Laboratory data

[measured] In0.97Cd0.03Sb0.97Te0.03 (InSb-based solid solution, 3 mol% CdTe, minimum versus composition): band gap = 0.17 eV
[measured] ZnSe (direct): band gap = 2.69 eV